Measured properties

compound & method & diffusion prefactor D0 [cm²/s] \\
\hline
Si (vacancy diffusion, for Ga) & experiment & 3.6 \\
Co (ε, chemical diffusion, 5 atm H2, for H, 473 to 673 K) & experiment & 0.034 \\
Mo (bcc, for Mo) & experiment & 1.8 \\
Cu2O (self-diffusion, at 1 atm O2, scales as pO2^0.32, for O) & experiment & 0.0013 \\
Ag (for Sn, 865 to 1210 K) & experiment & 0.25 \\
Si (intrinsic diffusivity, used in concentration-dependent diffusion relations, for B) & experiment & 3.17 \\
Cu (for Pb, 1008 to 1225 K) & experiment & 0.862 \\
Si (positive vacancy component, for B) & experiment & 0.41 \\
Be (polycrystal, cast Be, for Ni, 1173 to 1473 K) & experiment & 0.2 \\
Ta (bcc, dilute limit, highest of three temperature ranges, for H) & experiment & 0.001 \\
W (for W, 2073 to 2673 K) & experiment & 1.88 \\
Bi (for Bi, along c) & experiment & 0.0012 \\